Values from experiment

| composition | exciton binding energy [meV], experimental |
|---|---|
| AgBr (exciton Rydberg energy) | 16 |
| GaN (P63mc, wurtzite, B exciton, low temperature) | 22 |
| GaN (Mott-Wannier exciton) | 23 |
| GaN (approximate) | 25 |
| Si (1.8 K) | 14.3 |
| Cu2O (yellow series, n=1 state) | 150 |
| ZnS (cubic, approximate value) | 36 |
| ZnO (P63mc, film, wurtzite) | 61 |
| ZnO (P63mc, wurtzite, A exciton, transverse) | 59.7 |
| ZnO (bulk) | 59 |
| Ge | 4 |
| AgBr | 20 |